As measured, KI (adiabatic, 298 K) is found to have a bulk modulus of 12.38 GPa.
Ne (solid) was studied experimentally, and its bulk modulus equals 1 GPa.
As measured, Th is found to have a bulk modulus of 61 GPa.
W (Im-3m, bcc, fit to room-temperature isotherm, 300 K) was studied experimentally, and its bulk modulus equals 317.5 GPa.
As measured, MgO (isothermal, isotropic average from single-crystal moduli, 300 K) is found to have a bulk modulus of 161.6 GPa.
As measured, ZnS (polycrystal, 298 K) is found to have a bulk modulus of 69 GPa.
As measured, Al2O3 (ceramic, 99.9 wt% pure, 298 K) is found to have a bulk modulus of 228 GPa.
As measured, Pb (298 K) is found to have a bulk modulus of 45.7 GPa.
CO2 (I-42d, V (partially collapsed β-cristobalite), EOS fit to 8-65 GPa data) was studied experimentally, and its bulk modulus equals 136 GPa.
Mg3Al2(SiO4)3 (Ia-3d, pyrope garnet, adiabatic) was studied experimentally, and its bulk modulus equals 176.6 GPa.
As measured, BeO (P63mc, wurtzite, adiabatic, Hill average from single-crystal constants, 298 K) is found to have a bulk modulus of 224.4 GPa.
ZnFe2O4 (Fd-3m, powder, spinel, isothermal, 2nd-order Birch-Murnaghan fit, K'=4 fixed, 298 K) was studied experimentally, and its bulk modulus equals 180 GPa.
As measured, Fe (polycrystal, soft iron, 298 K) is found to have a bulk modulus of 170 GPa.
CaAl2Si2O8 (P-1, anorthite P-1, isothermal, K' fixed at 4, Al-Si order parameter 0.78) was studied experimentally, and its bulk modulus equals 79.8 GPa.
Mo was studied experimentally, and its bulk modulus equals 262 GPa.
As measured, Al (300 K) is found to have a bulk modulus of 73 GPa.
As measured, Al (from single-crystal elastic constants, 293.2 K) is found to have a bulk modulus of 82.1 GPa.
Ta was studied experimentally, and its bulk modulus equals 194.2 GPa.
BaCO3 (witherite) was studied experimentally, and its bulk modulus equals 50 GPa.
Gd3Sc2Al3O12 (Ia-3d, garnet) was studied experimentally, and its bulk modulus equals 191.6 GPa.
InP was studied experimentally, and its bulk modulus equals 73 GPa.
As measured, N2 (solid, 8 K) is found to have a bulk modulus of 2.16 GPa.
LiF (Fm-3m, rock salt, adiabatic, Hill average from single-crystal constants, 295 K) was studied experimentally, and its bulk modulus equals 69.58 GPa.
As measured, BeO (P63mc, wurtzite) is found to have a bulk modulus of 220.1 GPa.
As measured, ZrC (Fm-3m, NaCl type (B1), sample density 6.118 g/cm3, 298 K) is found to have a bulk modulus of 214.2 GPa.
As measured, C (graphite) is found to have a bulk modulus of 36 GPa.
InSb was studied experimentally, and its bulk modulus equals 43.3 GPa.
Sm (adiabatic, 293 K) was studied experimentally, and its bulk modulus equals 38 GPa.
As measured, TiC is found to have a bulk modulus of 242 GPa.
As measured, Si3N4 (β) is found to have a bulk modulus of 236 GPa.
As measured, FeF2 (P42/mnm, rutile) is found to have a bulk modulus of 101 GPa.
As measured, Pb0.9499Tl0.0501 (from single-crystal elastic constants, 200 K) is found to have a bulk modulus of 45 GPa.